Reported measurements

## Ba2FeMoO6 (I4/mmm, tetragonal double perovskite, 290 K)
Measured results
unit cell: a = 5.71 Å, c = 8.069 Å

## Ni(H2O)2B2P2O8(OH)2(H2O) (monoclinic)
Measured results
unit cell: a = 7.739 Å, b = 14.573 Å, c = 8.206 Å

## (ZrO2)0.9(Y2O3)0.1 (Fm-3m, cubic fluorite)
Measured results
unit cell: a = 5.141 Å

## K0.6Li0.4Ta0.5Nb0.5O3 (ceramic, tetragonal, K3Li2Nb5O15 type, doped with 1 mol% Er and 1 mol% Yb)
Measured results
unit cell: a = 12.61 Å, c = 3.904 Å

## NpS3 (monoclinic)
Measured results
unit cell: a = 5.36 Å, b = 3.87 Å, c = 18.1 Å

## HoH3 (hcp)
Measured results
unit cell: a = 3.64 Å

## K2Pd(OH)4
Measured results
unit cell: a = 5.561 Å, b = 6.947 Å, c = 6.763 Å

## MoCl3.08 (β-MoCl3)
Measured results
unit cell: a = 6.115 Å, b = 9.814 Å, c = 11.906 Å

## K2ReF6 (trigonal)
Measured results
unit cell: a = 5.86 Å, c = 4.6 Å

## PbCd0.25Mn0.25W0.5O3 (monoclinic perovskite, pseudotetragonal perovskite subcell)
Measured results
unit cell: a = 4.127 Å, b = 4.056 Å

## Hg5In2Te8 (zincblende with superlattice, 298 K)
Measured results
unit cell: a = 6.328 Å

## V1.98Cr0.02O3 (α (corundum type), 298 K)
Measured results
unit cell: a = 4.954 Å, c = 13.991 Å

## Cu2NiGeS4 (orthorhombic)
Measured results
unit cell: a = 5.332 Å

## CsTi2Cl7 (II, P112_1/m setting, unique axis c, gamma 91.5 deg)
Measured results
unit cell: a = 7.28 Å, b = 6.354 Å, c = 11.63 Å

## KBiS2 (LiFeO2 type)
Measured results
unit cell: a = 6.04 Å

## PrFe4P12 (Im-3, filled skutterudite)
Measured results
unit cell: a = 7.815 Å

## Pb3Y(PO4)3 (I-43d, powder, eulytite)
Measured results
unit cell: a = 10.297 Å

## Zr(HPO4)2(H2O)2 (γ)
Measured results
unit cell: a = 5.376 Å, b = 6.636 Å, c = 24.56 Å

## BaCeSn2Se6 (orthorhombic)
Measured results
unit cell: a = 4.191 Å, b = 20.749 Å, c = 12.406 Å

## Na6Cd7S10 (monoclinic)
Measured results
unit cell: a = 26.564 Å, b = 4.239 Å, c = 10.523 Å

## TmI3 (R-3, trigonal)
Measured results
unit cell: a = 7.38 Å, c = 20.7 Å

## Tl5.6As15S25.3 (imhofite, subcell)
Measured results
unit cell: a = 8.76 Å, b = 24.43 Å, c = 5.74 Å

## Rb3Sc2Br9 (P63/mmc, powder, Cs3Cr2Cl9 type)
Measured results
unit cell: a = 7.568 Å, c = 19.149 Å

## SiP2O7 (Pa-3, K6_1 type)
Measured results
unit cell: a = 7.48 Å